{"formula": "Al0.48In0.52As (F-43m, zincblende, 300 K)", "source": "experimental", "electron mobility [cm²/(V s)]": 4600}
{"formula": "GaN (P63mc, film, 7.4e+17 carriers per cm³, wurtzite, n-type, untreated oriented nanofilm on Si, Hall)", "source": "experimental", "electron mobility [cm²/(V s)]": 2.45}
{"formula": "Ge (approximate, 300 K)", "source": "experimental", "electron mobility [cm²/(V s)]": 3900}
{"formula": "Si (pure, from power-law fit at 300 K, 300 K)", "source": "experimental", "electron mobility [cm²/(V s)]": 1360}
{"formula": "ZnSe (highest experimental value, Hall, 77 K)", "source": "experimental", "electron mobility [cm²/(V s)]": 7000}
{"formula": "ZnO (film, 1.7e+20 carriers per cm³, In-doped, vapor cooling condensation film)", "source": "experimental", "electron mobility [cm²/(V s)]": 3.7}
{"formula": "Cd3As2 (amorphous, film, 1.4e+17 carriers per cm³, Hall, 300 K)", "source": "experimental", "electron mobility [cm²/(V s)]": 290}
{"formula": "Hg0.805Cd0.195Te (77 K)", "source": "experimental", "electron mobility [cm²/(V s)]": 150000}
{"formula": "Ga0.47In0.53As (n = 1.9e15 cm-3 at 300 K, Hall, 77 K)", "source": "experimental", "electron mobility [cm²/(V s)]": 43000}
{"formula": "NbO2 (low-temperature phase (distorted rutile), in the basal plane, Hall, 435 K)", "source": "experimental", "electron mobility [cm²/(V s)]": 0.56}
{"formula": "BaSnO3 (3.4e+20 carriers per cm³, La-doped, flux-grown, as-grown, Hall, 298 K)", "source": "experimental", "electron mobility [cm²/(V s)]": 78}
{"formula": "BP (F-43m, zincblende, 300 K)", "source": "experimental", "electron mobility [cm²/(V s)]": 40}
{"formula": "InSb (bulk, 300 K)", "source": "experimental", "electron mobility [cm²/(V s)]": 78000}
{"formula": "In0.53Ga0.47As (1e+17 carriers per cm³, 300 K)", "source": "experimental", "electron mobility [cm²/(V s)]": 7500}
{"formula": "Mg2Si0.4Sn0.6 (polycrystal, 2.4e+20 carriers per cm³, n-type, Bi-doped x=0.025, Mg 2.12, 298 K)", "source": "experimental", "electron mobility [cm²/(V s)]": 51}
{"formula": "GaN (film, 4.5e+18 carriers per cm³, n-type, Si-doped, grown by MBE, 298 K)", "source": "experimental", "electron mobility [cm²/(V s)]": 150}